Reported measurements

Task: give the experimental result for SnF2 (monoclinic, mean over 3-coordinate Sn(II), for Sn-F).
Answer: bond length 2.11 Å

Q: What bond length has been measured for Ba0.4Sr0.6TiO3 (for Ti-O)?
A: 1.971 Å.

Task: give the experimental result for BiOI (Bi-halogen distance within layer, for Bi-I).
Answer: bond length 3.36 Å

Q: What bond length has been measured for Cs2PbCl6 (cubic, for Pb-Cl)?
A: 2.5 Å.

Q: What bond length has been measured for KCN (Fm-3m, rock-salt, distance between ion centres, for K-CN)?
A: 3.26 Å.

Task: give the experimental result for Te3Cl2 (P21/c, between unsubstituted Te atoms, for Te-Te).
Answer: bond length 2.76 Å

Task: give the experimental result for NbO2 (I41/a, low-temperature tetragonal (distorted rutile), Nb(1)-O(2), for Nb-O).
Answer: bond length 1.93 Å

Q: What bond length has been measured for KHCO3 (shortest of several distances, for C-O)?
A: 1.257 Å.

Q: What bond length has been measured for Ga (Cmcm, orthorhombic, Cmcm, metastable phase, for Ga-Ga, 257 K)?
A: 2.68 Å.

Q: What bond length has been measured for PuOF (Fm-3m, fluorite, for Pu-(O,F))?
A: 2.47 Å.

Q: What bond length has been measured for Be (A3, for Be-Be, 293 K)?
A: 2.225 Å.

Task: give the experimental result for Cs2Au2Cl6 (I4/mmm, tetragonal perovskite superlattice, linearly coordinated Au site, for Au-Cl).
Answer: bond length 2.3 Å

Q: What bond length has been measured for La2O2S (P-3m1, powder, hexagonal, shorter of two La-O distances, for La-O)?
A: 2.418 Å.

Task: give the experimental result for LaOBr (P4/nmm, PbFCl type, for La-O).
Answer: bond length 2.4 Å

Task: give the experimental result for Co2SiO4 (Fd-3m, γ (spinel), average silicon-oxygen distance, for Si-O).
Answer: bond length 1.654 Å

Task: give the experimental result for ZrN (Fm-3m, NaCl type, for Zr-N).
Answer: bond length 2.29 Å